When CdTe (impurity concentration 1e18 cm-3, 300 K) is measured, the electron mobility is 800 cm²/(V s).
Researchers measured InP (semi-insulating, Fe-doped, as-grown LEC, Hall) and found that its electron mobility is 2218 cm²/(V s).
Researchers measured SiC (film, n-type epitaxial film on Si(100), maximum value, electron density 1-4e17 cm-3, 298 K) and found that its electron mobility is 254 cm²/(V s).
Researchers measured ZnS (F-43m, zincblende, intrinsic, 300 K) and found that its electron mobility is 165 cm²/(V s).
When SnO2 (film, 3e+20 carriers per cm³, magnetron sputtered, n-type) is measured, the electron mobility is 13 cm²/(V s).
Researchers measured ZnO (film, 5.5e+19 carriers per cm³, F-doped, 0.5 at.% F, ALD film on glass, Hall, 298 K) and found that its electron mobility is 32.49 cm²/(V s).
Researchers measured InSb (F-43m, sphalerite, 298 K) and found that its electron mobility is 78000 cm²/(V s).
Researchers measured Au (metal, from conductivity times Hall coefficient, Hall) and found that its electron mobility is 31 cm²/(V s).
Researchers measured Ga2O3 (film, 3.2e+15 carriers per cm³, Si-doped, grown by halide vapour phase epitaxy, 298 K) and found that its electron mobility is 149 cm²/(V s).
Researchers measured PbTe (film, n-type doped epitaxial layer, 298 K) and found that its electron mobility is 1250 cm²/(V s).
Researchers measured ZnO (8e+13 carriers per cm³, hydrothermal 2 inch wafer average, Hall) and found that its electron mobility is 200 cm²/(V s).
When ZnO (1.3e+19 carriers per cm³, n-type, Ga-doped, melt grown) is measured, the electron mobility is 74 cm²/(V s).
Researchers measured CuGaSe2 (5e+16 carriers per cm³, n-type, Ge-implanted, annealed at 400 C with Zn) and found that its electron mobility is 150 cm²/(V s).
When Ge0.07GaN (P63mc, film, 2.1e+17 carriers per cm³, wurtzite, n-type, sputtered at 200 C, N-deficient, Hall) is measured, the electron mobility is 17 cm²/(V s).
Researchers measured Sb2Se3 (p-type, approximate) and found that its electron mobility is 15 cm²/(V s).
Researchers measured Ga2O3 (C2/m, 9.6e+17 carriers per cm³, β, Cr-doped, n-type, Hall) and found that its electron mobility is 99 cm²/(V s).
Researchers measured GaP (F-43m, 1e+17 carriers per cm³, zincblende, approximate, doping about 1e17 cm-3, 77 K) and found that its electron mobility is 1200 cm²/(V s).
Researchers measured In2O3 (film, 4.7e+20 carriers per cm³, thermally evaporated, degenerate n-type) and found that its electron mobility is 74 cm²/(V s).
When Cd0.18Hg0.82Te (film, 1.2e+15 carriers per cm³, n-type, as-grown by MBE at 180 C, Hall, 77 K) is measured, the electron mobility is 185000 cm²/(V s).
Researchers measured InN (film, 3.5e+17 carriers per cm³, MBE-grown epitaxial layer, 298 K) and found that its electron mobility is 2050 cm²/(V s).
When ZnO (film, 1.9e+18 carriers per cm³, n-type, PLD film on sapphire, deposited at 600 C, in the basal plane, Hall, 300 K) is measured, the electron mobility is 23.9 cm²/(V s).
Researchers measured CdS (P63mc, wurtzite, purest samples, 298 K) and found that its electron mobility is 350 cm²/(V s).
Researchers measured GaAs (1.2e+15 carriers per cm³, n-type, undoped, 300 K) and found that its electron mobility is 5800 cm²/(V s).
Researchers measured GaN (film, 7e+16 carriers per cm³, HVPE film on sapphire, 298 K) and found that its electron mobility is 845 cm²/(V s).